Reported measurements

compound & method & hardness [kgf/mm²] \\
\hline
HfN (film, hard coating) & experiment & 3200 \\